Reported measurements

Experiment gives Fe2O3 (R-3c, at 589 nm, hematite, mean over optical directions) a refractive index of 3.08.

Experiment gives LiF (at 760.8 nm, 293 K) a refractive index of 1.3893.

Experiment gives Al (film, at 492 nm, vacuum-evaporated, 1961 high-purity film) a refractive index of 0.64.

Experiments find that CsNd(SO4)2(H2O)4 (P21/c, at 435 nm, greatest principal value) has a refractive index of 1.56.